- Si3N4 (ceramic, hot-pressed commercial grade, NC 132, 298 K): Poisson's ratio (measured) 0.27
- Pt (face-centered cubic): Poisson's ratio (measured) 0.38
- CaHPO4(H2O)2 (powder, isotropic compact, extrapolated from high pressure to full density): Poisson's ratio (measured) 0.31
- SiO2 (ceramic, trigonal, polycrystal average computed from measured single-crystal data, 293 K): Poisson's ratio (measured) 0.082
- Hg2Br2 (tetragonal, Hill average of single-crystal constants, 298 K): Poisson's ratio (measured) 0.365
- Au (polycrystal, drawn rod): Poisson's ratio (measured) 0.423
- V (Im-3m, polycrystal, bcc, powder-sintered, textured): Poisson's ratio (measured) 0.37
- CsNiCl3 (from measured elastic constants, load and transverse strain both in basal plane, in the basal plane): Poisson's ratio (measured) 0.35
- Xe (fcc, load along [110], transverse strain along [1-10]; from measured elastic constants, along [110], 151 K): Poisson's ratio (measured) -0.1
- Al2O3 (ceramic, 99.5% alumina): Poisson's ratio (measured) 0.22
- SiO2 (high quartz, high-temperature phase): Poisson's ratio (measured) 0.194
- Cr (polycrystal): Poisson's ratio (measured) 0.209